Values from experiment

Experiment gives RuGa2 (thermal gap) a band gap of 0.4 eV.

Experiments find that ZnO (bulk material) has a band gap of 3.4 eV.

Experiments find that C (diamond, CVD diamond) has a band gap of 5.4 eV.

Experiment gives Bi2O2NCN (I4/mmm, tetragonal, anti-ThCr2Si2 type, indirect) a band gap of 1.8 eV.

Experiments find that PbSe (Fm-3m, rock-salt, direct, 4 K) has a band gap of 0.1 eV.

Experiments find that InSb (0 K) has a band gap of 0.2 eV.

Experiments find that Cu3ScS3 (P-3, trigonal, thermal gap from conductivity, conductivity) has a band gap of 1.9 eV.

Experiments find that Ag2In2SiSe2.94S3.06 (monoclinic) has a band gap of 2.1 eV.

Experiment gives Ga0.35In0.65P a band gap of 1.7 eV.

Experiment gives PbSe (direct) a band gap of 0.3 eV.

Experiments find that Si (indirect, 0 K) has a band gap of 1.2 eV.

Experiment gives BaTa2O6 (tetragonal) a band gap of 3.8 eV.

Experiment gives CoAsS (cobaltite, 298 K) a band gap of 0.6 eV.

Experiments find that Sb2S3 (film, solar cell absorber, rounded value) has a band gap of 1.7 eV.

Experiment gives Cu3SbS3 (approximate value) a band gap of 1.8 eV.

Experiments find that CdSe (direct, 298 K) has a band gap of 1.7 eV.